Experimental results

formula & method & density [g/cm³] \\
\hline
YBa2Cu3O7 (Pmmm, ceramic, orthorhombic, theoretical full density, oxygen-deficient O7-y, 298 K) & experiment & 6.3 \\